By experiment, one obtains for ZrCl4 (P2/c, shortest of three Zr-Cl distances, terminal Cl(2), for Zr-Cl) a bond length of 2.308 Å.
By experiment, one obtains for CuWO4 (P-1, distorted wolframite, shortest of six, for W-O) a bond length of 1.76 Å.